Values from experiment

Experiment gives La3InS6 (La3InS6 type) a unit cell of a = 16.92 Å.

Experiments find that Ti (Im-3m, bcc (W type), phase stable above 882 C) has a unit cell of a = 3.307 Å.